BaSeO4 (298.15 K) by measurement -> formation enthalpy -1146.4 kJ/mol
Pr2O3 (P-3m1, A-type (hexagonal), 298.15 K) by measurement -> formation enthalpy -1820 kJ/mol
FeSi (298 K) by measurement -> formation enthalpy -73.9 kJ/mol
P4H2 (298 K) by measurement -> formation enthalpy 28.84 kJ/mol